Experiment gives Au (4p3/2, for Au) a core-level binding energy of 546 eV.

Experiment gives CsPbBr3 (film, 4f5/2, for Pb) a core-level binding energy of 143.2 eV.

Experiments find that PdF2 (P42/mnm, rutile, 3d3/2, for Pd) has a core-level binding energy of 343.1 eV.

Experiments find that Tl2Ba2CaCu2O8 (3d3/2, for Ba) has a core-level binding energy of 795 eV.

Experiment gives Pd (3d, most intense peak, for Pd) a core-level binding energy of 335 eV.

Experiment gives CrO3 (1s, referenced to C 1s at 285.0 eV, for O) a core-level binding energy of 530.8 eV.

Experiments find that SrRuO3 (film, 3p3/2, Ru-deficient film, for Ru) has a core-level binding energy of 464.3 eV.

Experiments find that Cr (3p, for Cr) has a core-level binding energy of 42.1 eV.

Experiments find that La (4p3/2, for La) has a core-level binding energy of 196 eV.

Experiments find that Na2SnO3 (Sn 3d5/2, for Sn) has a core-level binding energy of 486.2 eV.

Experiments find that YBa2Cu3O7 (powder, 3d5/2, surface contaminated, for Ba) has a core-level binding energy of 779.3 eV.

Experiment gives GeO2 (film, 2p3/2, thin surface oxide on Ge, for Ge) a core-level binding energy of 1221 eV.

Experiments find that Na (1s, for Na) has a core-level binding energy of 1071.6 eV.

Experiments find that Cd (3p1/2, for Cd) has a core-level binding energy of 652 eV.

Experiment gives In41.81Sn4.71O53.48 (film, Sn 3d5/2, tin-doped indium oxide, Ar-sputtered surface, for Sn) a core-level binding energy of 486.2 eV.

Experiment gives SiC (P63mc, 4H, Si 2p, wafer with native oxide, for Si) a core-level binding energy of 99.91 eV.

Experiment gives Ag80Pd20 (3d5/2, for Pd) a core-level binding energy of 334.9 eV.

Experiment gives Ta (4p1/2, for Ta) a core-level binding energy of 462 eV.

Experiments find that BaNbS3 (3d5/2, for Nb) has a core-level binding energy of 205 eV.

Experiments find that Al2O3 (film, 2p, component in mixed conversion layer after corrosion test, for Al) has a core-level binding energy of 73.9 eV.

Experiments find that KI (2p3/2, for K) has a core-level binding energy of 292.8 eV.

Experiment gives Sn0.95Mn0.05O2 (P42/mnm, film, rutile, 1s, lattice oxygen, C 1s set to 285 eV, for O) a core-level binding energy of 530.31 eV.

Experiment gives Fe0.35Co0.35Ge0.30 (amorphous, film, 2p1/2, Fe3+ component, for Fe) a core-level binding energy of 723.9 eV.

Experiment gives Fe (L2 (2p1/2), relative to Fermi level, for Fe) a core-level binding energy of 719.3 eV.

Experiment gives Ni (film, 2p3/2, fitted component of corroded Ni coating surface, for Ni) a core-level binding energy of 852.4 eV.

Experiments find that MgO (2p, for Mg) has a core-level binding energy of 50.81 eV.

Experiment gives Sc (L1 (2s), for Sc) a core-level binding energy of 500.4 eV.

Experiments find that RbCl (4p, relative to vacuum, charging corrected, for Rb) has a core-level binding energy of 19 eV.

Experiment gives PbS (Fm-3m, galena, Pb 4f7/2, untreated surface, for Pb) a core-level binding energy of 137.7 eV.

Experiment gives Re (5p3/2, for Re) a core-level binding energy of 34.6 eV.

Experiment gives Re (4d5/2, for Re) a core-level binding energy of 260.5 eV.

Experiments find that Co(OH)2 (Co 2p3/2, for Co) has a core-level binding energy of 780.7 eV.